Experimental results

composition	Young's modulus (measured) [GPa]
Pt (298 K)	176.23